Task: give the experimental result for Al (at 633 nm).
Answer: extinction coefficient 7.6201